Measured properties

- Er3Cu4Si4 (powder, Gd3Cu4Ge4 type, Er(2d) site, for Er, along c, 10 K): ordered moment (experimental) 8.6 μB